Reported measurements

CaHo0.5Ta0.5O3 (ceramic, microwave frequency) by measurement -> static permittivity 28
C (Fd-3m, diamond, microwave frequencies) by measurement -> static permittivity 5.68
KNbO3 (along c) by measurement -> static permittivity 30
SiO2 (gate oxide) by measurement -> static permittivity 3.9
BaTiO3 (tetragonal, constant stress, engineered domains, domain size 100 um, along [111], 298 K) by measurement -> static permittivity 1984
Si3N4 (amorphous, 293 K) by measurement -> static permittivity 7.4
SiO2 (amorphous, film, capacitor film, approximate) by measurement -> static permittivity 4
Ba0.48Sr0.32Nd0.2Mg0.1Ti0.9O3 (ceramic, at 2.83 GHz, sintered at 1550 C) by measurement -> static permittivity 193